Measured properties

Q: What hole mass has been measured for InP (heavy holes)?
A: 0.53 m_e.

Q: What hole mass has been measured for Mg2Pb (light holes)?
A: 0.04 m_e.

Task: give the experimental result for ZnTe (zincblende).
Answer: hole mass 0.6 m_e

Q: What hole mass has been measured for CuInSe2 (I-42d, chalcopyrite)?
A: 0.7 m_e.

Q: What hole mass has been measured for Pb0.83Sn0.17Te (Fm-3m, rock-salt, transverse)?
A: 0.014 m_e.

Task: give the experimental result for InSb (heavy hole, along [100], 20 K).
Answer: hole mass 0.32 m_e

Q: What hole mass has been measured for Ge (heavy holes)?
A: 0.33 m_e.

Task: give the experimental result for CdS (P63mc, wurtzite, density-of-states, 298 K).
Answer: hole mass 1.3 m_e

Q: What hole mass has been measured for Bi0.92Sb0.08 (p-type, L-point holes, along ellipsoid axis 1)?
A: 0.0022 m_e.

Q: What hole mass has been measured for PbTe (Fm-3m, rock-salt, transverse)?
A: 0.024 m_e.

Q: What hole mass has been measured for Te (in the basal plane)?
A: 0.1 m_e.

Q: What hole mass has been measured for CdS (P63mc, wurtzite, top valence band, in the basal plane)?
A: 0.7 m_e.

Q: What hole mass has been measured for P (black phosphorus, cyclotron mass, field perpendicular to bc plane, 10.4 meV)?
A: 0.166 m_e.

Q: What hole mass has been measured for Ge (heavy holes, 300 K)?
A: 0.34 m_e.

Q: What hole mass has been measured for PbSe (valence band edge, single ellipsoid, units of m0, transverse)?
A: 0.034 m_e.

Q: What hole mass has been measured for Ga0.47In0.53As (lattice-matched to InP, heavy holes)?
A: 0.5 m_e.

Q: What hole mass has been measured for Si (Fd-3m, diamond, angular average, light holes)?
A: 0.15 m_e.

Q: What hole mass has been measured for GaSb (from intrinsic and extrinsic transport analysis)?
A: 0.39 m_e.

Q: What hole mass has been measured for CuCl (cubic (Td), heavy holes)?
A: 2.4 m_e.

Q: What hole mass has been measured for Bi2Te3 (band curvature mass, multivalley, longitudinal, 298 K)?
A: 0.207 m_e.

Task: give the experimental result for PbS (low temperature, longitudinal).
Answer: hole mass 0.105 m_e

Q: What hole mass has been measured for ZnSe (F-43m, zincblende, 300 K)?
A: 0.6 m_e.

Q: What hole mass has been measured for In0.53Ga0.47As (lattice-matched to InP, heavy holes)?
A: 0.47 m_e.

Q: What hole mass has been measured for MnTe (hexagonal, p-type, low resistivity, in the basal plane, 80 K)?
A: 0.25 m_e.

Q: What hole mass has been measured for InP (mean value)?
A: 0.4 m_e.

Task: give the experimental result for C9.8CuCl2 (stage 2 graphite intercalation compound, cyclotron mass at Fermi level, in the basal plane).
Answer: hole mass 0.091 m_e

Task: give the experimental result for InP (heavy hole, along [111]).
Answer: hole mass 0.6 m_e

Task: give the experimental result for Bi2Te3 (density-of-states, all six valleys, upper valence band edge).
Answer: hole mass 0.35 m_e

Task: give the experimental result for CdSe (A valence band, in the basal plane, 298 K).
Answer: hole mass 0.45 m_e

Task: give the experimental result for SiC (P63mc, 6H).
Answer: hole mass 0.92 m_e

Task: give the experimental result for HgTe (heavy hole, along [001]).
Answer: hole mass 0.37 m_e

Task: give the experimental result for GaAs (6.7e+19 carriers per cm³, heavily doped p-type, 300 K).
Answer: hole mass 0.38 m_e